compound & method & superconducting temperature [K] \\
\hline
Dy2Ba4Cu7O15 (R2-4-7 structure, approximate) & experiment & 60 \\
PbMo5.1S6 & experiment & 14.6 \\
Zr (α) & experiment & 0.55 \\
Zr75Rh25 (amorphous, metallic glass) & experiment & 4.55 \\
Bi2Sr2CuO6 (Bi-2201, approximate, typical value) & experiment & 10 \\
Bi2Sr2CaCu2O8 (film, epitaxial on (100) MgO, pulsed-laser deposited) & experiment & 71 \\
Hg0.7Cr0.3Sr2CaCu2O6.2 (polycrystal, 1212, onset, nominal composition, synthesised at 6 GPa) & experiment & 80 \\
ErRh4B4 (upper critical temperature of reentrant superconductor) & experiment & 8.7 \\
MgB2 (polycrystal, from 99.99% amorphous boron) & experiment & 38.2 \\
YbRh2Si2 (onset, in earth's magnetic field) & experiment & 0.0019 \\
Bi2Sr2CaCu2O8 (Bi2212) & experiment & 90 \\
NbN (diffusion wires) & experiment & 16.1 \\
LuRh4B4 & experiment & 11.45 \\
Y1.2Mo6Se8 (Chevrel phase, rhombohedral) & experiment & 6.2 \\
KHgC8 (stage 2 graphite intercalation compound) & experiment & 1.9 \\
TlSr2Ca2Cu3O9 (1223) & experiment & 100 \\